Values from experiment

Experiments find that Fe3(SO4)4(H2O)14 (P-1, roemerite, specific gravity) has a density of 2.2 g/cm³.
Experiments find that NaCN has a density of 1.5 g/cm³.